Experimental results

Measurements on Ta4AlC3 (MAX phase) yield a unit cell of a = 3.08 Å, c = 23.7 Å.
Measurements on ThOS (P4/nmm, PbFCl type) yield a unit cell of a = 3.96 Å, c = 6.73 Å.
Measurements on (MgO)(Al2O3)1.21 (Fd-3m, ceramic, spinel, doped with 0.53 at.% Li) yield a unit cell of a = 8.066 Å.
Measurements on Cu3Se2 (umangite, tetragonal) yield a unit cell of a = 6.402 Å, c = 4.276 Å.
By experiment, one obtains for Yb3Fe4O10 (R-3m, (3,1)-type) a unit cell of a = 3.49 Å, c = 60.79 Å.
By experiment, one obtains for Ca3SiO5 (triclinic) a unit cell of a = 14.083 Å, b = 14.21 Å, c = 25.1 Å.
By experiment, one obtains for NbGe0.67 (P63/mcm, Mn5Si3 type) a unit cell of a = 7.718 Å, c = 5.37 Å.
Measurements on Al2(UO2)2(PO4)3(OH)(H2O)13.5 (furongite, triclinic, Kobokobo material, alternative cell orientation) yield a unit cell of a = 19.27 Å, b = 14.17 Å, c = 12.14 Å.